Values from experiment

Researchers measured Sn (body-centered tetragonal, 293 K) and found that its density is 7.3 g/cm³.

Researchers measured KAlSi3O8 (C2/m, sanidine/orthoclase, given as specific gravity) and found that its density is 2.6 g/cm³.

Researchers measured CaB6 (cubic) and found that its density is 2.5 g/cm³.

When PuSi (orthorhombic) is measured, the density is 10 g/cm³.

Researchers measured Sn (β (white tin)) and found that its density is 7.3 g/cm³.

When P (black phosphorus, 293 K) is measured, the density is 2.7 g/cm³.

Researchers measured V2O3 (R-3c, karelianite, corundum type, from X-ray cell) and found that its density is 5 g/cm³.

When NaBF4 (ferruccite) is measured, the density is 2.4 g/cm³.

Researchers measured ZnHg3S2Cl4 (hexagonal, calculated from lattice parameters) and found that its density is 5.9 g/cm³.

When Cd(BO2)2(H2O) (orthorhombic) is measured, the density is 3.8 g/cm³.

Researchers measured KAlSi2O6 (I41/a, low leucite (tetragonal), calculated from X-ray cell) and found that its density is 2.5 g/cm³.

When Na0.91Ca0.09Al1.09Si2.91O8 (albite) is measured, the density is 2.6 g/cm³.

When TlS (I4/mcm, tetragonal) is measured, the density is 7.6 g/cm³.

Researchers measured MgSO4(H2O)7 (epsomite, printed as specific gravity) and found that its density is 1.7 g/cm³.

When Mo5Si3 (I4/mcm, D8m) is measured, the density is 8.1 g/cm³.

When Nd (hexagonal, 298 K) is measured, the density is 7 g/cm³.

When SiO2 (amorphous, lechatelierite (silica glass)) is measured, the density is 2.2 g/cm³.

When Zn3BPO7 (monoclinic, calculated from X-ray cell) is measured, the density is 4.4 g/cm³.

When LiCl (initial density of shock-compression sample) is measured, the density is 2 g/cm³.

Researchers measured Al2SiO5 (Pnnm, andalusite) and found that its density is 3.1 g/cm³.

Researchers measured SiC (ceramic, sintered, 1273 K) and found that its density is 3.1 g/cm³.

Researchers measured LaSF (P4/nmm, tetragonal PbFCl type, directly measured, not X-ray, 298 K) and found that its density is 5.5 g/cm³.

When GaI3 (monoclinic, 298 K) is measured, the density is 4.5 g/cm³.

Researchers measured Ag (listed as specific gravity) and found that its density is 10 g/cm³.